Measured properties

composition, source, thermal conductivity [W/(cm K)]
V (1000 K), measured, 0.39
VN (300 K), measured, 0.18
TiN (film), measured, 0.33
CsBr, measured, 0.01
Al, measured, 2.17
Au (70 K), measured, 3.58
"ThO2 (ceramic, hot pressed, bulk density 9.58 g/cm3, platinum alloy glaze, 306 K)", measured, 0.141
Al (90 K), measured, 4
Nb (400 K), measured, 0.552
Mo (500 K), measured, 1.3
"Pt (high-purity specimen, 600 K)", measured, 0.732
"ZnSe (F-43m, zincblende, 300 K)", measured, 0.19
"ZnGeAs2 (I-42d, chalcopyrite)", measured, 0.114
"PbS (rock salt, 300 K)", measured, 0.02
TiN, measured, 0.125
"Cu (technically pure, 298 K)", measured, 3.91
"C (Fd-3m, diamond, Type IIa, electrically insulating, 200 K)", measured, 43
"Mn27Si47 (in the basal plane, 298 K)", measured, 0.046
"U (Cmcm, α, 309 K)", measured, 0.251
"CaO (ceramic, 91% dense (8.75% porosity), 833.2 K)", measured, 0.0812
"Mg (purity at least 99.9%, 300 K)", measured, 1.56
Cu (100 K), measured, 4.85
"Mo (purity at least 99.9%, 1000 K)", measured, 1.12
"Ne (solid, solid neon, approximate value, 10 K)", measured, 0.0095